Values from experiment

Task: give the experimental result for Co (for C, 723 to 1073 K).
Answer: activation energy of diffusion 1.55 eV

Task: give the experimental result for Sn (tetragonal, for Sn, in the basal plane, 423 to 496 K).
Answer: activation energy of diffusion 1.01 eV

Task: give the experimental result for GaAs (acceptor dopant, for Zn).
Answer: activation energy of diffusion 2.49 eV

Q: What activation energy of diffusion has been measured for CdTe (film, bulk diffusion of CdS into CdTe film, annealed in 9 mTorr CdCl2 and 150 mTorr O2, for S)?
A: 2.8 eV.

Q: What activation energy of diffusion has been measured for Fe (alpha, for C)?
A: 0.87162 eV.

Task: give the experimental result for GaAs (doubly positive defect term (D++), p-type dopant, for Be).
Answer: activation energy of diffusion 3.86 eV

Q: What activation energy of diffusion has been measured for MgO (given as impurity migration energy, for Be)?
A: 1.6 eV.

Task: give the experimental result for Ag2O (for Ag, 293 to 433 K).
Answer: activation energy of diffusion 0.3 eV

Q: What activation energy of diffusion has been measured for NaCl (vacancy pair contribution only, for Na)?
A: 2.35 eV.

Task: give the experimental result for Si (diffusion component via neutral defects, neutral As, for As).
Answer: activation energy of diffusion 3.44 eV

Task: give the experimental result for Si (for Tl).
Answer: activation energy of diffusion 3.7 eV

Task: give the experimental result for Pb0.948Tl0.052 (for Tl, 479 to 596 K).
Answer: activation energy of diffusion 1.03 eV